Reported measurements

composition, source, Curie temperature [K]
"UNSe (P4/nmm, PbFCl type)", experimental, 88
La0.7Te0.3Mn0.9Fe0.1O3 (rhombohedral), experimental, 171
"MnNb3S6 (P6322, ferromagnetic)", experimental, 33
"TbCo0.6Ni0.4 (approximate, ferromagnetic-like transition)", experimental, 90
CrBr3 (approximate value), experimental, 35
Cu(NH4)2Br4(H2O)2 (deuterated), experimental, 1.804
Ni, experimental, 617
"MnCoGe (P63/mmc, Ni2In type, approximate)", experimental, 275
"NiCr0.1Fe1.9O4 (ceramic, nanocrystalline)", experimental, 775.39
"MnSi (P213, film, B20, thin film, highest value, approximate; helimagnetic ordering)", experimental, 43
La0.7Ca0.3Mn0.98Cu0.02O3, experimental, 230
"Li0.5Cr1.25Fe1.25O4 (ferrimagnetic Neel temperature, intersecting tangents)", experimental, 500
Ca2CrWO6 (P21/c), experimental, 161
"Fe2O3 (powder, γ (maghemite))", experimental, 860
"Fe3O4 (Fd-3m, spinel)", experimental, 858
Ni, experimental, 620
Ni45.6Mn32.0Ga22.4, experimental, 376
"LiFe0.975Ni0.025As (nominal Ni content, Li-deficient)", experimental, 156
"Sr2Fe0.95V0.05MoO6 (polycrystal, in 0.05 T; partial B-site antisite disorder)", experimental, 385
FeBO3, experimental, 350
"Sr2FeMoO6 (I4/mmm, double perovskite)", experimental, 415
Ni0.7641Al0.2359, experimental, 68.9
"Cu0.5Fe0.5Cr2S4 (Fd-3m, polycrystal, spinel, measured at 5 kOe)", experimental, 340
Pr0.5Sr0.5CoO3 (approximate value), experimental, 230